composition	standard entropy (measured) [J/(mol K)]
TeCl4 (298 K)	209